Measured properties

BeO (ceramic, 99.5% purity, 811 K) | lab-measured | thermal conductivity 69.2 W/(m K)
W | lab-measured | thermal conductivity 159.8 W/(m K)
Ni (polycrystal, 293 K) | lab-measured | thermal conductivity 83.8 W/(m K)
NaCl (Fm-3m, rock salt, 273 K) | lab-measured | thermal conductivity 6.975 W/(m K)
PbSe (polycrystal, total, n-type, doped with 0.34% PbCl2, spark plasma sintered, 300 K) | lab-measured | thermal conductivity 4.1 W/(m K)
Mo2B5 (Mo2B5 type) | lab-measured | thermal conductivity 50 W/(m K)
KH2PO4 (tetragonal, 300 K) | lab-measured | thermal conductivity 2.1 W/(m K)
Cu (electrolytic copper, 273 K) | lab-measured | thermal conductivity 393 W/(m K)
Cu26V2Ge6S32 (P-43n, colusite, total, p-type, 660 K) | lab-measured | thermal conductivity 0.6 W/(m K)
Tb (in the basal plane, 300 K) | lab-measured | thermal conductivity 9.6 W/(m K)
MgAl2O4 (ceramic, spinel, 1273 K) | lab-measured | thermal conductivity 5.86 W/(m K)
Ni (99.98% Ni commercial grade) | lab-measured | thermal conductivity 82.9 W/(m K)
PbSe (lattice part, 300 K) | lab-measured | thermal conductivity 2.64 W/(m K)
BaSnO3 (ceramic, cubic, about 95% dense, 298 K) | lab-measured | thermal conductivity 9.7 W/(m K)
Sn (473 K) | lab-measured | thermal conductivity 56.987 W/(m K)
Au (solid at melting point, 1336 K) | lab-measured | thermal conductivity 247 W/(m K)
Pt0.826Rh0.174 (273 K) | lab-measured | thermal conductivity 38 W/(m K)
SiO2 (amorphous, fused quartz, 80 K) | lab-measured | thermal conductivity 0.52 W/(m K)
BaCu2Te2 (as-prepared, degenerate semiconductor, probably Cu-deficient, 300 K) | lab-measured | thermal conductivity 2.3 W/(m K)
AlN (P63mc, ceramic, wurtzite, sintered with CaF2-YF3 additive, 1650 C) | lab-measured | thermal conductivity 187 W/(m K)
C (film, graphite, approximate highest value, film assembled from graphene, in the basal plane) | lab-measured | thermal conductivity 3200 W/(m K)
BN (P63/mmc, ceramic, hexagonal, hot isostatically pressed, along a, 1273 K) | lab-measured | thermal conductivity 20 W/(m K)
PbTe0.997I0.003 (Fm-3m, rock salt, lattice part, n-type, approximate, 298 K) | lab-measured | thermal conductivity 3.1 W/(m K)
Si0.7Ge0.3 (lattice part, n-type and p-type) | lab-measured | thermal conductivity 5 W/(m K)
C (diamond, high-pressure diamond) | lab-measured | thermal conductivity 2000 W/(m K)
Xe (solid, at the triple point, 161.4 K) | lab-measured | thermal conductivity 0.111 W/(m K)
Al (478 K) | lab-measured | thermal conductivity 249 W/(m K)
Al2O3 (ceramic, 99.7% purity, sintered, density 3.9 g/cm3) | lab-measured | thermal conductivity 28 W/(m K)
Mg (83 K) | lab-measured | thermal conductivity 188 W/(m K)
Ni (fcc, 293 K) | lab-measured | thermal conductivity 81 W/(m K)
BeO (293 K) | lab-measured | thermal conductivity 243 W/(m K)
CsBr (298 K) | lab-measured | thermal conductivity 0.962 W/(m K)